BaCuTeF exhibits a bandgap of around 2.3 eV. Another example is rubidium calcium fluoride (RbCaF3), with a bandgap of 10.9 eV.